Reported measurements

## K2.35Cu0.825(Cu3O)2(PO4)4
Lab-measured results
monoclinic angle β: 90.775 °

## Se4S2N4(AsF6)2 (243 K)
Lab-measured results
monoclinic angle β: 98.16 °

## Li0.89PbVS3 (monoclinic)
Lab-measured results
monoclinic angle β: 98.8 °

## Ca21Fe3N17 (monoclinic)
Lab-measured results
monoclinic angle β: 95.179 °

## Mn3(PO4)2(H2O)4 (metaswitzerite)
Lab-measured results
monoclinic angle β: 96.65 °

## Ca3Al2O6(CaCl2)0.5(Ca(OH)2)0.37(CaCO3)0.13(H2O)11 (hydrocalumite, natural, minor MgO and alkali impurities)
Lab-measured results
monoclinic angle β: 104.2 °

## N2H4 (solid, monoclinic)
Lab-measured results
monoclinic angle β: 109.5 °

## B2Se3 (B2S3 type, monoclinic, converted from measured pseudo-orthorhombic cell)
Lab-measured results
monoclinic angle β: 95.99 °

## NaAl2(AlSi3O10)(OH)2 (paragonite, 2M1 mica, 298 K)
Lab-measured results
monoclinic angle β: 95.17 °

## CaNb2O(P2O7)(P4O13)
Lab-measured results
monoclinic angle β: 96.09 °

## CuBr2
Lab-measured results
monoclinic angle β: 121 °

## Al2(PO4)(VO4)(H2O)8 (schoderite)
Lab-measured results
monoclinic angle β: 91.8 °

## CaFe4O7
Lab-measured results
monoclinic angle β: 96.3 °

## YNbO4 (monoclinic M-phase (fergusonite-like), crystals in a lithium aluminosilicate glass-ceramic, C2/c setting, 298 K)
Lab-measured results
monoclinic angle β: 134.18 °

## Y2(OH)4SO4 (powder)
Lab-measured results
monoclinic angle β: 99.809 °

## DyLiO2 (β-RELiO2)
Lab-measured results
monoclinic angle β: 119.2 °

## Cu2GeS3 (monoclinic)
Lab-measured results
monoclinic angle β: 108.37 °

## Ca2P4O12(H2O)4 (monoclinic)
Lab-measured results
monoclinic angle β: 107 °

## Pb2F2(SO4) (grandreefite)
Lab-measured results
monoclinic angle β: 107.4 °

## Ni49.4Mn26.2Ga20.7Cu3.7 (polycrystal, 7M martensite, as-spun fibre, 298 K)
Lab-measured results
monoclinic angle β: 93.3 °

## NaAl(H2O)6(SO4)2 (tamarugite)
Lab-measured results
monoclinic angle β: 95.2 °

## KN2H3BH3 (298 K)
Lab-measured results
monoclinic angle β: 108.26 °

## ThC2 (Cg, monoclinic)
Lab-measured results
monoclinic angle β: 104 °

## Nb3Se5Br7 (monoclinic)
Lab-measured results
monoclinic angle β: 106.21 °

## TiS3 (ZrSe3 type)
Lab-measured results
monoclinic angle β: 97.74 °

## Ca3SiO4Cl2
Lab-measured results
monoclinic angle β: 105.4 °

## Ca3(B3O3(OH)6)2(H2O)2 (nifontovite)
Lab-measured results
monoclinic angle β: 119.58 °

## LiAl4Si3AlO10(OH)8 (cookeite)
Lab-measured results
monoclinic angle β: 99 °

## Cs2GaH3(P2O7)2
Lab-measured results
monoclinic angle β: 96.96 °

## NaBSi2O6(H2O) (searlesite)
Lab-measured results
monoclinic angle β: 94 °

## Li2FeSiO4 (monoclinic, annealed at 800 C)
Lab-measured results
monoclinic angle β: 99.2 °

## NaLi2BO3
Lab-measured results
monoclinic angle β: 104 °